Measured properties

As measured, Cs2GeCl6 (Fm-3m, I1_1) is found to have a unit cell of a = 10.21 Å.
TlS (I4/mcm, TlSe type (B37), tetragonal) was studied experimentally, and its unit cell equals a = 7.79 Å, c = 6.8 Å.
As measured, F (α, mC8) is found to have a unit cell of a = 5.5 Å, b = 3.28 Å, c = 7.28 Å.
KSb (monoclinic) was studied experimentally, and its unit cell equals a = 7.18 Å, b = 6.97 Å, c = 13.4 Å.
Mg9(SiO4)4(OH)2 (hydroxyl-clinohumite, P21/b setting, a unique, alpha 100.6 deg) was studied experimentally, and its unit cell equals a = 4.747 Å, b = 10.284 Å, c = 13.695 Å.
SrPd2P2 (I4/mmm, powder, ThCr2Si2 type) was studied experimentally, and its unit cell equals a = 4.241 Å.
As measured, Mn3Ag0.8Co0.2N (Pm-3m, polycrystal, antiperovskite, 298 K) is found to have a unit cell of a = 3.988 Å.
U (β, tetragonal) was studied experimentally, and its unit cell equals a = 10.59 Å, c = 5.63 Å.
CaPd2As2 was studied experimentally, and its unit cell equals a = 4.299 Å, c = 10.102 Å.
Eu2(BN2)I (monoclinic) was studied experimentally, and its unit cell equals a = 10.255 Å, b = 4.159 Å, c = 13.123 Å.
PbMoO4 (wulfenite) was studied experimentally, and its unit cell equals a = 5.435 Å, c = 12.11 Å.
As measured, NbN (P63/mmc, ε, TiAs type, 298 K) is found to have a unit cell of a = 2.951 Å, c = 11.248 Å.